According to lab measurements, Ta (polycrystal, 99.9% pure, annealed at 1350 C, 298 K) has a Young's modulus of 193 GPa.
According to lab measurements, BN (film, hexagonal, multilayer grown on Fe, in the basal plane) has a Young's modulus of 1160 GPa.